Task: give the experimental result for NaHSO4.
Answer: melting point 455 K

Q: What melting point has been measured for VN?
A: 2570 K.